{"formula": "Ti (Im-3m, β (bcc), for O)", "source": "lab-measured", "activation energy of diffusion [kJ/mol]": 130.6}